Measured properties

When CaCO3 (aragonite, along c, 273 K) is measured, the linear thermal expansion coefficient is 33.25 10⁻⁶/K.

When Lu2(MoO4)3 (orthorhombic Sc2(WO4)3 type, along c, 298 to 1073 K) is measured, the linear thermal expansion coefficient is -7.75 10⁻⁶/K.